compound, source, work function [eV]
"Fe ((100) face, bcc)", experimental, 4.68
"Rb (Im-3m, A2 (bcc))", experimental, 2.13
"Ag (Fm-3m, fcc)", experimental, 4.31
"Y2O3 (activated at 1723-1773 K, Richardson constant 0.55)", experimental, 2
"PbTe (cubic, 298 K)", experimental, 5
Re, experimental, 4.9
Er, experimental, 3.05
C, experimental, 4.5
"SiC (P63mc, (0001) face, 6H, 300 K)", experimental, 4.52
Ag (approximate), experimental, 4.7
Ni, experimental, 4.71
"Bi (film, annealed at 363 K, deposited at 77 K)", experimental, 4.25